Laboratory data

[experimental] Si (donor, pair axis <111>, for Fe-Al pair): defect level above the valence band = 0.2 eV
[experimental] CdTe (acceptor, for Cd vacancy complex): defect level above the valence band = 0.15 eV
[experimental] GaAs (film, hole trap, LPE-grown, for As vacancy complex): defect level above the valence band = 0.5 eV
[experimental] InP (for Mn): defect level above the valence band = 0.21 eV
[experimental] Ge (substitutional, acceptor, for Cu): defect level above the valence band = 0.33 eV
[experimental] SiC (6H, acceptor, for B): defect level above the valence band = 0.35 eV
[experimental] InP (deep acceptor, approximate, for Mn): defect level above the valence band = 0.3 eV
[experimental] GaAs (deep acceptor, for Cu): defect level above the valence band = 0.18 eV
[experimental] ZnTe (doubly ionized native acceptor, for Zn vacancy): defect level above the valence band = 0.2 eV
[experimental] GaN (one of four reported levels, for Mg): defect level above the valence band = 0.16 eV
[experimental] GaAs (acceptor, Cu-related, site assignment disputed, for Cu): defect level above the valence band = 0.45 eV
[experimental] Si (for Be): defect level above the valence band = 0.42 eV
[experimental] Si (deep recombination level, for Pt): defect level above the valence band = 0.42 eV
[experimental] Ge (double acceptor, first ionisation level, for Fe): defect level above the valence band = 0.34 eV
[experimental] Si (for substitutional boron-substitutional carbon complex): defect level above the valence band = 0.037 eV
[experimental] GaSb (film, acceptor, tentative assignment, for Ga antisite-Ga vacancy complex): defect level above the valence band = 0.0277 eV
[experimental] GaAs (acceptor, Ga on As site, neutron-irradiated, for Ga antisite, 77 K): defect level above the valence band = 0.2 eV
[experimental] Si (hole trap, for Ni): defect level above the valence band = 0.33 eV
[experimental] InSb (acceptor, activation energy, for Ge): defect level above the valence band = 0.00925 eV
[experimental] Si (p-type, electron-irradiated at low temperature, for interstitial-boron complex (stable)): defect level above the valence band = 0.445 eV
[experimental] Si (double donor, Nb implanted, for Nb): defect level above the valence band = 0.17 eV
[experimental] Si (interstitial, for Fe): defect level above the valence band = 0.38 eV
[experimental] Si (acceptor-donor level, heavily deformed, dislocation density about 1e9 cm-2, for dislocation): defect level above the valence band = 0.42 eV
[experimental] Ge (donor, D+, for Co): defect level above the valence band = 0.083 eV
[experimental] GaAs (acceptor, approximate, for Ge): defect level above the valence band = 0.04 eV
[experimental] Ge (substitutional Cu, acceptor, -/2- transition, for Cu, 145 K): defect level above the valence band = 0.322 eV
[experimental] Si (double donor, most likely assignment; p-type, proton-irradiated, for divacancy-oxygen complex (V2O)): defect level above the valence band = 0.09 eV
[experimental] Ge (hole trap, dislocation-free, grown under hydrogen, for divacancy-hydrogen complex): defect level above the valence band = 0.072 eV
[experimental] Ge (substitutional, -/2- transition, dislocated Ge, for Cu): defect level above the valence band = 0.33 eV
[experimental] Ge (acceptor, for Cd): defect level above the valence band = 0.16 eV
[experimental] Si (acceptor, substitutional, ion-implanted into n-Si, annealed 500 C, for B): defect level above the valence band = 0.055 eV
[experimental] Si (for Au): defect level above the valence band = 0.67 eV